Experimental results

Task: give the experimental result for Gd3Ga5O12 (garnet, congruent, approximate).
Answer: melting point 1750 °C

Task: give the experimental result for VO.
Answer: melting point 1830 °C

Task: give the experimental result for Al2O3 (R-3c, corundum, congruent).
Answer: melting point 2050 °C

Task: give the experimental result for Mn3B4 (incongruent).
Answer: melting point 1750 °C

Task: give the experimental result for CdPr2Se4 (I-43d, Th3P4 type).
Answer: melting point 1427 °C

Task: give the experimental result for As2S3 (monoclinic).
Answer: melting point 300 °C

Task: give the experimental result for La3Ga5SiO14 (langasite).
Answer: melting point 1473 °C

Task: give the experimental result for MnSiO3 (rhodonite, triclinic).
Answer: melting point 1323 °C

Q: What melting point has been measured for Sb2O3 (Pccn, valentinite)?
A: 656 °C.

Task: give the experimental result for Ag6HgGeSe6 (γ, orthorhombic).
Answer: melting point 915 °C

Task: give the experimental result for Na4Zr2Si3O12 (congruent).
Answer: melting point 1540 °C

Task: give the experimental result for MgO (rock salt).
Answer: melting point 2800 °C

Task: give the experimental result for Ca3Al2O6.
Answer: melting point 1535 °C

Q: What melting point has been measured for GaAs (approximate value)?
A: 1240 °C.

Q: What melting point has been measured for Mg2Si?
A: 1106 °C.

Task: give the experimental result for ZrCl4 (under own vapour pressure above 1 atm).
Answer: melting point 437 °C